{"formula": "LiTaO3 (at 633 nm, r13, clamped)", "source": "measured", "Pockels coefficient [pm/V]": 7}
{"formula": "LiTaO3 (point group 3m, r33, unclamped)", "source": "measured", "Pockels coefficient [pm/V]": 33}
{"formula": "KH2PO4 (at 633 nm, longitudinal coefficient, field and light along optic axis)", "source": "measured", "Pockels coefficient [pm/V]": 11}
{"formula": "LiNbO3 (r13, unclamped)", "source": "measured", "Pockels coefficient [pm/V]": 10}
{"formula": "SiO2 (at 589 nm, quartz, r41)", "source": "measured", "Pockels coefficient [pm/V]": 0.2}
{"formula": "GaAs (at 10600 nm, r41, unclamped)", "source": "measured", "Pockels coefficient [pm/V]": 1.51}
{"formula": "NaNH4SeO4(H2O)2 (phase I, orthorhombic, r63, 296 K)", "source": "measured", "Pockels coefficient [pm/V]": 2}
{"formula": "(NH4)2Mn2(SO4)3 (P213, langbeinite type, r41, 453-642 nm)", "source": "measured", "Pockels coefficient [pm/V]": 0.16}
{"formula": "NH4H2PO4 (at 550 nm, r63, wavelength approximate)", "source": "measured", "Pockels coefficient [pm/V]": 8.5}
{"formula": "Ba2NaNb5O15 (at 633 nm, orthorhombic mm2, r23, unclamped (low frequency))", "source": "measured", "Pockels coefficient [pm/V]": 13}
{"formula": "Sr0.75Ba0.25Nb2O6 (tungsten bronze, r13)", "source": "measured", "Pockels coefficient [pm/V]": 50}
{"formula": "KNbO3 (perovskite, orthorhombic mm2, r42)", "source": "measured", "Pockels coefficient [pm/V]": 380}
{"formula": "Ba2NaNb5O15 (at 632.8 nm, r13, at 90 MHz)", "source": "measured", "Pockels coefficient [pm/V]": 6.2}
{"formula": "GaAs (r41 = r52 = r63, wavelength 0.8-10 um)", "source": "measured", "Pockels coefficient [pm/V]": 1.2}
{"formula": "LiNbO3 (at 633 nm, trigonal, r33, unclamped)", "source": "measured", "Pockels coefficient [pm/V]": 30.9}
{"formula": "Ba2NaNb5O15 (at 633 nm, r13, unclamped, absolute value)", "source": "measured", "Pockels coefficient [pm/V]": 15}
{"formula": "LiNbO3 (at 3390 nm, trigonal, r13, clamped)", "source": "measured", "Pockels coefficient [pm/V]": 6.5}
{"formula": "LiTaO3 (at 1200 nm, r13)", "source": "measured", "Pockels coefficient [pm/V]": 6.2}
{"formula": "Sr0.75Ba0.25Nb2O6 (r13, unclamped)", "source": "measured", "Pockels coefficient [pm/V]": 67}
{"formula": "LiNbO3 (trigonal, r13, 5% Mg-doped)", "source": "measured", "Pockels coefficient [pm/V]": 11.2}
{"formula": "LiTaO3 (at 633 nm, 3m, r51, clamped)", "source": "measured", "Pockels coefficient [pm/V]": 20}
{"formula": "LiNbO3 (at 633 nm, rc, unclamped)", "source": "measured", "Pockels coefficient [pm/V]": 19}
{"formula": "SiO2 (quartz, r41, unclamped, 298 K)", "source": "measured", "Pockels coefficient [pm/V]": 0.2}
{"formula": "Ag3AsS3 (R3c, at 633 nm, proustite, r13, unclamped)", "source": "measured", "Pockels coefficient [pm/V]": 2}
{"formula": "NH4H2PO4 (at 633 nm, r63)", "source": "measured", "Pockels coefficient [pm/V]": 7.83}
{"formula": "LiNbO3 (at 633 nm, r22, constant stress, congruent, doped 5% Mg)", "source": "measured", "Pockels coefficient [pm/V]": 6.2}
{"formula": "GaAs (F-43m, at 1064 nm, zincblende, r41, unclamped, high-resistivity Cr-doped)", "source": "measured", "Pockels coefficient [pm/V]": -1.17}
{"formula": "LiNbO3 (r13, unclamped, 200 Hz-10 kHz, congruent, corrected for piezoelectric elongation, 298 K)", "source": "measured", "Pockels coefficient [pm/V]": 9.8}
{"formula": "In0.9Ga0.1As0.23P0.77 (F-43m, at 1320 nm, zincblende, r41)", "source": "measured", "Pockels coefficient [pm/V]": 1.34}
{"formula": "BaTiO3 (r13 = r23)", "source": "measured", "Pockels coefficient [pm/V]": 8}
{"formula": "ZnTe (at 569 nm, r41, unclamped)", "source": "measured", "Pockels coefficient [pm/V]": 4.5}
{"formula": "Bi12TiO20 (at 632.8 nm, r41)", "source": "measured", "Pockels coefficient [pm/V]": 3.81}